Laboratory data

formula, source, density [g/cm³]
CaF2 (Eu-doped), measured, 3.2
"Ba0.8Sr0.2TiO3 (powder, cubic, X-ray density)", measured, 5.9
"Yb (Im-3m, γ, body-centered cubic, 1036 K)", measured, 6.6
"As (crystalline form, 287 K)", measured, 5.7
LiLu(SO4)2, measured, 3.5
"SiC (P63mc, 2H, 298 K)", measured, 3.2
"Li2MnSnS4 (α, orthorhombic, X-ray density)", measured, 3
Cu4Al3 (ζ), measured, 5.6
"CuSm3GeS7 (hexagonal, calculated from X-ray cell)", measured, 5.4
Cu (873 K), measured, 8.7
CaCu(VO4)(OH) (calciovolborthite), measured, 3.8
HfSiSe (tetragonal), measured, 8.7
Gd2C3, measured, 8
CoFe2O4 (given as specific gravity), measured, 5.3
Ag2S (acanthite), measured, 7.3
"Ti2InN (hexagonal, X-ray density)", measured, 6.5
"KClO4 (orthorhombic, printed as specific gravity, 284 K)", measured, 2.5
"CoSb3 (Im-3, skutterudite, X-ray density from cell constant)", measured, 7.6
"MgSiO3 (enstatite, natural gem material, typical value)", measured, 3.2
"Ag (mineral, specific gravity)", measured, 10
"AlO(OH) (Cmcm, boehmite, specific gravity)", measured, 3
Pb2P2S6 (monoclinic), measured, 4.8
GaF3 (hexagonal), measured, 4.5
"InTeI (monoclinic, experimental density, not X-ray)", measured, 5.1